Values from experiment

[measured] NaAlCO3(OH)2 (dawsonite): density = 2.4 g/cm³
[measured] Ag16As2S11 (pearceite): density = 6.1 g/cm³
[measured] Bi12GeO20: density = 9.2 g/cm³
[measured] Nd6CoGe2S14 (hexagonal, X-ray density): density = 4.968 g/cm³